[measured] SmCoGa2 (NdNiGa2 type): unit cell = a = 4.13 Å, b = 17.86 Å, c = 4.05 Å
[measured] TlMnF4(H2O) (C2/c setting, 298 K): unit cell = a = 13.78 Å, b = 6.63 Å, c = 10.54 Å
[measured] K0.196ZrS2 (powder): unit cell = a = 3.64 Å, c = 39.83 Å
[measured] La5B4N9 (orthorhombic, 293 K): unit cell = a = 9.88 Å, b = 12.63 Å, c = 7.7 Å
[measured] TcF6 (orthorhombic, 254 K): unit cell = a = 9.55 Å, b = 8.74 Å, c = 5.02 Å
[measured] Hf4Co4Si7 (I4/mmm, Co4Zr4Ge7 type): unit cell = a = 12.73 Å, c = 5.02 Å
[measured] La2NiGe (La2NiGe type): unit cell = a = 7.95 Å, c = 14.26 Å
[measured] P4S5 (α): unit cell = a = 6.41 Å, b = 10.9 Å, c = 6.69 Å
[measured] KBrF4 (I4/mcm, KBrF4 type): unit cell = a = 6.17 Å, c = 11.1 Å
[measured] Au (fcc): unit cell = a = 4.08 Å
[measured] Ni2GeO4 (Fd-3m, spinel): unit cell = a = 8.22 Å
[measured] KIO3 (perovskite, cubic or pseudocubic cell): unit cell = a = 4.47 Å
[measured] Ca0.997Mg0.769Fe0.221Mn0.013(CO3)2 (R-3, ankerite): unit cell = a = 4.81 Å, c = 16.04 Å
[measured] P (black, 298 K): unit cell = a = 3.31 Å, b = 4.38 Å, c = 10.5 Å
[measured] CdMoTeO6 (tetragonal): unit cell = a = 5.28 Å
[measured] NiCo2O4 (Fd-3m, spinel): unit cell = a = 8.1 Å
[measured] Ce0.7Y0.3PdAl (P-62m, ZrNiAl type, low-temperature setup, 298 K): unit cell = a = 7.18 Å, c = 4.18 Å
[measured] Ti0.99584O0.00416 (P63/mmc, α (cph), dilute O solid solution, 294 K): unit cell = a = 2.95 Å, c = 4.69 Å
[measured] Al80Pd10Fe10 (decagonal quasicrystal, period along tenfold axis, rounded, along c): unit cell = c = 16 Å
[measured] MgTiO3 (R-3, powder, ilmenite): unit cell = a = 5.05 Å, c = 13.89 Å
[measured] Ce (293 K): unit cell = a = 5.16 Å
[measured] Y3Ga5S12 (hexagonal): unit cell = a = 6.44 Å, c = 12.45 Å
[measured] Mn1.96Ga0.04O3 (orthorhombic, 253 K): unit cell = a = 9.41 Å, b = 9.43 Å, c = 9.39 Å
[measured] Co (P63/mmc, hcp, 298 K): unit cell = a = 2.51 Å, c = 4.09 Å
[measured] Ti2S3 (P63mc): unit cell = a = 3.43 Å, c = 11.42 Å
[measured] Bi (trigonal): unit cell = a = 4.55 Å, c = 11.86 Å
[measured] BaMn0.2Co0.8O2.80 (P-3m1, 5H): unit cell = a = 5.67 Å, c = 11.88 Å
[measured] Cu3Se2 (umangite, tetragonal): unit cell = a = 6.4 Å, c = 4.28 Å
[measured] SmB66 (Fm-3c, YB66 type, boron-rich sample): unit cell = a = 23.49 Å
[measured] Mg0.3125Al0.625Mn2.0625O4 (spinel): unit cell = a = 8.34 Å
[measured] La2CuO4 (K2NiO4 type, orthorhombic Cmca): unit cell = a = 5.36 Å, b = 13.18 Å, c = 5.39 Å
[measured] HfSe2 (P-3m1, 1T): unit cell = a = 3.74 Å, c = 6.14 Å